Values from experiment

[experimental] K2MnV4O12 (ronneburgite): unit cell = a = 8.183 Å, b = 9.247 Å, c = 8.651 Å
[experimental] GdPS (orthorhombic GdPS type): unit cell = a = 5.413 Å, b = 5.374 Å, c = 16.763 Å
[experimental] Mg12Nd (β, body-centred tetragonal, precipitate in aged Mg-Nd alloy): unit cell = a = 10.31 Å, c = 5.93 Å
[experimental] Ga (A11 (α-Ga type), axes set with c longest): unit cell = a = 4.52 Å, b = 4.526 Å, c = 7.663 Å